{"formula": "PbTi0.5Zr0.5O3 (film, perovskite, 0.7 micron film capacitor)", "source": "lab-measured", "static permittivity": 843}